Measured properties

Mg65Cu25Tb10 (amorphous) by measurement -> density 3.98 g/cm³
MgO (Fm-3m, periclase, 298 K) by measurement -> density 3.6 g/cm³
RhAs3 (Im-3, skutterudite, 298 K) by measurement -> density 7.21 g/cm³
TiN (cubic, theoretical density) by measurement -> density 5.44 g/cm³
PbFe12O19 (M-type hexagonal ferrite) by measurement -> density 5.65 g/cm³
ZrSiO4 (I41/amd, zircon (high), from specific gravity) by measurement -> density 4.7 g/cm³
Ge (423 K) by measurement -> density 5.312 g/cm³
LaH3 (described as amorphous) by measurement -> density 5.26 g/cm³
(CaO)6(SiO2)2(H2O)3 by measurement -> density 2.61 g/cm³
CaMgSi2O6 (C2/c, diopside, C-centered clinopyroxene, from unit cell) by measurement -> density 3.279 g/cm³
Au0.451Ag0.549 by measurement -> density 14.5 g/cm³
K2.4Ga2.4Ge1.6Se8 (tetragonal, calculated from X-ray cell) by measurement -> density 4.093 g/cm³